RuGa2 (Eg = 0.42 eV) is a narrow-gap material. CeRuSiH is a metallic conductor, and has no bandgap. LaRu4P12 is a metallic conductor, and has no bandgap. VRu is a metal (Eg = 0 eV).